Values from experiment

| compound | saturation magnetisation [T], experimental |
|---|---|
| BaFe12O19 | 0.4775 |
| TmFeO3 (orthoferrite (perovskite), weak net moment of canted antiferromagnet, 298 K) | 0.0141 |
| Ba2Zn2Fe28O46 (X-type, 298 K) | 0.5812 |
| Er3Fe5O12 (Ia-3d, garnet, 300 K) | 0.1154 |